Fe (Im-3m, bcc, 0 K) | lab-measured | saturation magnetisation 2.202 T
Ni (along [111], 286.66 K) | lab-measured | saturation magnetisation 0.62 T
CoFe2O4 | lab-measured | saturation magnetisation 0.493 T
Fe (99.98% purity) | lab-measured | saturation magnetisation 2.05 T
NdFe11TiN1.5 (tetragonal) | lab-measured | saturation magnetisation 1.48 T
Fe3Si | lab-measured | saturation magnetisation 1.24 T
Y2.9Ca0.1Fe4.2Ge0.1In0.7O12 (ceramic, garnet) | lab-measured | saturation magnetisation 0.152 T
Gd2Co17 (300 K) | lab-measured | saturation magnetisation 0.75 T
MnBi (293 K) | lab-measured | saturation magnetisation 0.75 T
Co0.88Cr0.12 (P63/mmc, film, hcp, 44 nm film on glass, 298 K) | lab-measured | saturation magnetisation 1.13 T
Fe3C | lab-measured | saturation magnetisation 1.495 T
Ni (Fm-3m, fcc, extrapolated to 0 K, 0 K) | lab-measured | saturation magnetisation 0.664 T